| composition | electron mobility [cm²/(V s)], measured |
|---|---|
| Hg0.2Cd0.8Te (298 K) | 1260 |
| GaAs (film, 2.4e+18 carriers per cm³, n-type, S-doped, deuterium plasma passivated, Hall, 300 K) | 1770 |
| Ba7.96Ga15.90Sn30.10 (I-43m, 4.2e+19 carriers per cm³, type-VIII clathrate, n-type, Sn flux, Hall, 300 K) | 27.8 |
| Ga2O3 (3.9e+16 carriers per cm³, β, undoped n-type, edge-defined film-fed grown) | 107 |
| Cd3As2 (amorphous, film, 3.3e+18 carriers per cm³, Hall, 300 K) | 300 |
| GaN (film, 1.3e+14 carriers per cm³, n-type, MBE-grown epilayer, high dislocation density, Hall) | 41 |
| CdIn2Se4 (P-42m, n-type, rough guide value, 298 K) | 22 |
| Si (film, 3.2e+20 carriers per cm³, phosphorus-doped polycrystalline PECVD film, Hall) | 18.78 |
| SiC (P63mc, 4H, low doping, below 1e15 cm-3) | 1140 |
| CdO (Fm-3m) | 500 |
| ZnS (β, 300 K) | 107 |
| GaAs (5.6e+16 carriers per cm³, n-type, Cr-doped, neutron transmutation doped, annealed 800 C, Hall, 300 K) | 2560 |